When PbTe is measured, the melting point is 1200 K. Researchers measured Ne (Fm-3m, fcc, triple point) and found that its melting point is 25 K. Researchers measured SF6 (I, triple point, 1700 mm Hg) and found that its melting point is 222 K. Researchers measured Co2P (orthorhombic) and found that its melting point is 1660 K. Researchers measured Sn (I41/amd, white tin (tetragonal)) and found that its melting point is 505 K. Researchers measured Pr and found that its melting point is 1210 K. When Zr is measured, the melting point is 2140 K. When AgCl is measured, the melting point is 731 K. When Mg2SiO4 (forsterite) is measured, the melting point is 2160 K. When IBr (Cmc21) is measured, the melting point is 314 K. Researchers measured Pa (cubic) and found that its melting point is 1850 K. When Te (β) is measured, the melting point is 723 K. When Pb0.93Sn0.07Se (Fm-3m, NaCl type, solidus) is measured, the melting point is 1320 K. When V (bcc) is measured, the melting point is 2180 K. Researchers measured Ta (bcc) and found that its melting point is 3270 K. Researchers measured CaTlP3O9 (congruent) and found that its melting point is 1090 K.